Reported measurements

- NiO (occupied state, vacuum-annealed n-type, for O vacancy): defect level above the valence band (experimental) 0.6 eV
- Ge (acceptor, lower of two levels, for Co): defect level above the valence band (experimental) 0.25 eV